For Cu3AsSe4 (I-42m), the energy gap is 0.88 eV. The conduction band of Cu2BaSnSeS3 lies around 1.8 eV above its valence band.